Laboratory data

As measured, NaBi (NaBi type) is found to have a unit cell of a = 3.47 Å, c = 4.81 Å.

As measured, NiAs (P63/mmc, NiAs type) is found to have a unit cell of a = 3.61 Å, c = 5.03 Å.

TlBF4 (BaSO4 type) was studied experimentally, and its unit cell equals a = 9.47 Å, b = 5.81 Å, c = 7.4 Å.

LiNa5(PO4)2 (olympite) was studied experimentally, and its unit cell equals a = 10.124 Å, b = 14.794 Å, c = 10.132 Å.

As measured, Al2O3 (θ) is found to have a unit cell of a = 5.62 Å, c = 11.74 Å.

Cu2CdSn3S8 (tetragonal) was studied experimentally, and its unit cell equals a = 7.383 Å, c = 10.415 Å.

As measured, Ho4Th5S16 (monoclinic, B-centred cell) is found to have a unit cell of a = 16.1 Å, b = 10.39 Å, c = 13.43 Å.

As measured, Mn0.928N0.072 (δ (tetragonally distorted γ-Mn), quenched from 1000 C, face-centred tetragonal cell) is found to have a unit cell of a = 3.776 Å, c = 3.686 Å.

As measured, Pu2Th (orthorhombic, crystal system uncertain) is found to have a unit cell of a = 9.82 Å, b = 8.164 Å, c = 6.681 Å.

Al5C3N (hexagonal) was studied experimentally, and its unit cell equals a = 3.276 Å.

As measured, SnO2 (P42/mnm, rutile) is found to have a unit cell of a = 4.734 Å, c = 3.185 Å.

GaN (hexagonal) was studied experimentally, and its unit cell equals a = 3.19 Å, c = 5.189 Å.

As measured, MnEr2S4 is found to have a unit cell of a = 3.79 Å, b = 12.6 Å, c = 12.75 Å.

LiTaO3 (R3c, rhombohedral) was studied experimentally, and its unit cell equals a = 5.159 Å, c = 13.76 Å.

Ag51Y14 (P6/m, powder, Ag51Gd14 type) was studied experimentally, and its unit cell equals a = 12.637 Å, c = 9.3 Å.

As measured, (NH4)2Zn(SO4)2(H2O)6 is found to have a unit cell of a = 9.239 Å, b = 12.517 Å, c = 6.252 Å.